Measured properties

composition & method & zone-centre TO phonon [cm⁻¹] \\
\hline
CdF2 (Fm-3m, fluorite, 80 K) & experiment & 224 \\
Si (isotopically enriched 30Si, degenerate TO/LO, 298 K) & experiment & 504 \\
NaF (film, frequency of maximum absorption) & experiment & 246 \\
Ca0.74Sr0.26F2 (Fm-3m, fluorite) & experiment & 244 \\
RbF (300 K) & experiment & 156 \\
AlN (film, absorption peak, sputtered film on Si) & experiment & 675 \\
BaF2 (Fm-3m, fluorite, infrared-active F1u mode) & experiment & 184 \\
RbBr & experiment & 90 \\
InSb (zincblende, k = 0) & experiment & 185 \\
In0.2Ga0.8As (F-43m, film, zincblende, GaAs-type mode, 298 K) & experiment & 269 \\
BN (F-43m, cubic, zero-pressure intercept of linear pressure fit) & experiment & 1050 \\
C (Fd-3m, polycrystal, diamond, CVD diamond) & experiment & 1330 \\